Measured properties

- CaAl3(PO4)2(OH)5(H2O): unit cell (lab-measured) a = 6.99 Å, c = 16.13 Å
- MoSi2 (hexagonal CrSi2 type, 300 K): unit cell (lab-measured) a = 4.596 Å, c = 6.55 Å
- CuI (film, from (111) peak, spin-coated film on quartz): unit cell (lab-measured) a = 6.04 Å
- Dy2Fe17C2.5 (P63/mmc, Th2Ni17 type, C content approximate, 298 K): unit cell (lab-measured) a = 8.65 Å, c = 8.4 Å
- LiCoO2 (layered rhombohedral): unit cell (lab-measured) a = 2.817 Å, c = 14.045 Å
- LaMo5O8 (powder): unit cell (lab-measured) a = 9.914 Å, b = 9.089 Å, c = 7.573 Å
- (NH4)2Pb(SO4)2 (rhombohedral): unit cell (lab-measured) c = 21.847 Å
- Mg3Sb2 (P-3m1, La2O3 type, alpha form): unit cell (lab-measured) a = 4.582 Å, c = 7.243 Å
- MnBi2Te4 (R-3m): unit cell (lab-measured) a = 4.314 Å, c = 40.741 Å
- NaCa2.5(Al6Si10O32)(H2O)13 (garronite): unit cell (lab-measured) a = 9.85 Å, c = 10.32 Å
- Ge3Bi2Te6 (trigonal): unit cell (lab-measured) a = 4.268 Å
- GaU (oC32): unit cell (lab-measured) a = 9.4 Å, b = 7.6 Å, c = 9.42 Å
- Mg24Y5 (I-43m, αMn type): unit cell (lab-measured) a = 11.257 Å
- YCo2 (Fd-3m, C15): unit cell (lab-measured) a = 7.22 Å
- CuBr (cubic high-temperature, high-temperature phase above 468 C): unit cell (lab-measured) a = 4.56 Å
- Cs2LiLuCl6 (Fm-3m, elpasolite): unit cell (lab-measured) a = 10.409 Å
- Co (powder, hcp, cold-pressed mixture with W): unit cell (lab-measured) a = 2.514 Å
- CaZrF6 (ordered ReO3 type, cubic, 298 K): unit cell (lab-measured) a = 8.468 Å
- Ca5(PO4)3OH (hydroxyapatite): unit cell (lab-measured) a = 9.418 Å, c = 6.884 Å
- LiCo0.5Ti0.5O2 (LiFeO2 type (NaCl superstructure or random)): unit cell (lab-measured) a = 4.166 Å
- BiTaO4 (α, long axis taken as b): unit cell (lab-measured) a = 4.957 Å, b = 11.763 Å, c = 5.633 Å
- ZnHg4O4(CrO4) (298 K): unit cell (lab-measured) a = 6.873 Å, b = 6.928 Å, c = 10.413 Å
- PdF3 (R-3c, PdF3 type): unit cell (lab-measured) a = 5.009 Å, c = 14.118 Å
- La0.95Sr0.05MnO3 (powder, orthorhombic perovskite, Pbnm setting, 298 K): unit cell (lab-measured) a = 5.537 Å, b = 5.554 Å, c = 7.751 Å
- K2Hg3Sn2S8 (α, orthorhombic): unit cell (lab-measured) c = 8.431 Å
- NdNbO4 (M (monoclinic)): unit cell (lab-measured) a = 5.47 Å, b = 11.28 Å, c = 5.14 Å
- Tb2O3 (Ia-3, cubic C-type (bixbyite)): unit cell (lab-measured) a = 10.729 Å
- Li2BeSiO4 (liberite): unit cell (lab-measured) a = 6.111 Å, b = 4.946 Å, c = 4.706 Å
- I (orthorhombic, 299 K): unit cell (lab-measured) a = 7.27 Å, b = 9.793 Å, c = 4.79 Å
- PrRh4Sb8Sn4 (Im-3, filled skutterudite): unit cell (lab-measured) a = 9.267 Å
- RhNbO4 (P42/mnm, rutile type): unit cell (lab-measured) a = 4.7 Å, c = 3.019 Å
- Cr3B4 (D7b): unit cell (lab-measured) a = 2.98 Å, b = 13.02 Å, c = 2.95 Å